compound	microindentation hardness (lab-measured) [kgf/mm²]
ZrB2 (P6/mmm, AlB2 type)	2252
TaC (fcc, 50 g load)	1547
TiC0.62 (load 50 g)	1930
MoSi2 (C11 tetragonal, 100 g load)	1290
Al2O3 (ceramic, sintered)	2080
Mo2C	1950
CoSb3 (skutterudite, 298 K)	370
V5Ge3	1415
NdB6 (load 70 g)	2540
TiSi2 (120 g load)	1100
Bi2Se3	85
NbC0.72 (load 50 g)	2440